SiC (P63mc, 6H, index squared extrapolated to zero photon energy, along c) | experimental | electronic permittivity 6.7
WO3 (film, evaporated film, 298 K) | experimental | electronic permittivity 5
CdS (P63mc, wurtzite, averaged) | experimental | electronic permittivity 5.2
KAl3Si3O10(OH)2 (muscovite, at optical frequencies, along b) | experimental | electronic permittivity 2.55